Measured properties

[experimental] Er (P63/mmc, hcp, 298 K): heat capacity = 28.07 J/(mol K)
[experimental] TiCl2 (298.15 K): heat capacity = 69.831 J/(mol K)
[experimental] Tb (298 K): heat capacity = 27.26 J/(mol K)
[experimental] FeSe2 (Pnnm, marcasite, 298.68 K): heat capacity = 72.96 J/(mol K)
[experimental] ZrB2 (298 K): heat capacity = 48.064 J/(mol K)
[experimental] Ca3Al2O6 (powder, 298 K): heat capacity = 202 J/(mol K)
[experimental] Np (α, 298 K): heat capacity = 29.46 J/(mol K)
[experimental] Zn (273 to 373 K): heat capacity = 24.8 J/(mol K)
[experimental] Ca3(PO4)2 (β, low-temperature form, 298 K): heat capacity = 227.82 J/(mol K)
[experimental] UO3 (298 K): heat capacity = 85 J/(mol K)
[experimental] Sc2O3 (Ia-3, Mn2O3 type, 298 K): heat capacity = 94.2 J/(mol K)
[experimental] TiN (298 K): heat capacity = 39 J/(mol K)
[experimental] Rh (Fm-3m, fcc, 298 K): heat capacity = 25.38 J/(mol K)
[experimental] Mg(OH)2: heat capacity = 76.5 J/(mol K)
[experimental] CaFeSi2O6 (clinohedenbergite, assessed, from fitted Cp equation, 298 K): heat capacity = 167 J/(mol K)
[experimental] Mn2SiO4 (tephroite, 298 K): heat capacity = 128.74 J/(mol K)
[experimental] W (mean over the range, 273 to 373 K): heat capacity = 25.4 J/(mol K)
[experimental] KAlSi3O8 (high sanidine, 298.15 K): heat capacity = 204.5 J/(mol K)
[experimental] Ca2SiO4 (Pnnm, β, 298 K): heat capacity = 128.6 J/(mol K)
[experimental] B10H14 (298 K): heat capacity = 217.9 J/(mol K)
[experimental] Hg2I2 (298.15 K): heat capacity = 105.85 J/(mol K)
[experimental] Re (mean over 0-100 C, 273 to 373 K): heat capacity = 26.1 J/(mol K)
[experimental] CeNi2 (298.15 K): heat capacity = 81.59 J/(mol K)
[experimental] Co2SiO4 (298 K): heat capacity = 133.9 J/(mol K)
[experimental] Ni (fcc, 298 K): heat capacity = 25.987 J/(mol K)
[experimental] Sn (298 K): heat capacity = 26.92 J/(mol K)
[experimental] SnO2 (P42/mnm, rutile, 298 K): heat capacity = 52.95 J/(mol K)
[experimental] Ta (mean over range, 273 to 373 K): heat capacity = 25.7 J/(mol K)
[experimental] CaO (273 K): heat capacity = 41.6 J/(mol K)
[experimental] CoS (mean over 0-100 C, 273 to 373 K): heat capacity = 47.64 J/(mol K)
[experimental] U (Cmcm, α, 298 K): heat capacity = 27.47 J/(mol K)
[experimental] Y (hexagonal, 298 K): heat capacity = 26.4 J/(mol K)